Table 9. Bandgap of some solids
Material	E_g (eV)
MoB₂	0
CsGeB₃O₇	5.76